compound, source, unit cell
Nd4Si2O7Se3 (tetragonal), experimental, "a = 12.099 Å, c = 14.387 Å"
SiMg2, experimental, a = 6.403 Å
Al2Mg5Se8 (orthorhombic), experimental, "a = 13.3 Å, b = 6.32 Å, c = 7.72 Å"
Ta5Si3 (high-temperature tetragonal), experimental, "a = 9.88 Å, c = 5.06 Å"
"Mn2CoAl (F-43m, film, inverse Heusler, bulk-like polycrystalline)", experimental, a = 5.798 Å
Nd2S3 (α (orthorhombic)), experimental, "a = 7.442 Å, c = 4.029 Å"
"V7O13 (triclinic Magnéli phase, 298 K)", experimental, "a = 5.439 Å, b = 7.005 Å, c = 35.516 Å"
"Cr2.4Pt1.7C (Pm-3m, perovskite)", experimental, a = 3.82 Å
"Y3FeB7 (Y3FeB7 type, 298 K)", experimental, c = 9.327 Å
"Na2WO4(H2O)2 (powder, 298 K)", experimental, "a = 8.456 Å, b = 10.601 Å, c = 13.842 Å"
"FeCe4S7 (P63, hexagonal)", experimental, "a = 10.202 Å, c = 5.657 Å"
"Tl(Ba0.84Tl0.16)2Pr2Cu2O9 (I4/mmm, Tl1222)", experimental, "a = 3.9 Å, c = 30.273 Å"
"AgGaSe2 (I-42d, chalcopyrite)", experimental, "a = 5.992 Å, c = 10.886 Å"
"YbMn2 (P63/mmc, MgZn2 type (C14))", experimental, "a = 5.233 Å, c = 8.561 Å"
"Zr2PdH1.68 (I4/mmm, MoSi2 type)", experimental, "a = 3.317 Å, c = 11.642 Å"
ZnGeP2, experimental, a = 5.467 Å
"MnSeI2 (cubic, black stable modification)", experimental, a = 6.54 Å
"MnTaF7(H2O)6 (powder, hexagonal, MnTiF6.6H2O type)", experimental, "a = 9.86 Å, c = 10.24 Å"
"YFe10.4W1.6 (I4/mmm, ThMn12 type)", experimental, "a = 8.513 Å, c = 4.76 Å"
"Cu4O3 (I41/amd, paramelaconite)", experimental, "a = 5.837 Å, c = 9.932 Å"
"KNbO3 (orthorhombic, 298 K)", experimental, b = 3.972 Å
"Sr2Fe0.9V0.1MoO6 (I4/m, powder, tetragonal double perovskite, 4 K)", experimental, "a = 5.554 Å, c = 7.899 Å"
HoO(OH) (monoclinic YO(OH) type), experimental, "a = 5.96 Å, b = 3.64 Å, c = 4.31 Å"
"(Cu0.75Mo0.25)Sr2YCu2O7 (P4/mmm, O7+delta)", experimental, "a = 3.815 Å, c = 11.5 Å"